composition & method & mean surface energy [J/m²] \\
\hline
HfC (1773 K) & experiment & 1.8 \\
Au (solid-vapor surface) & experiment & 1.5 \\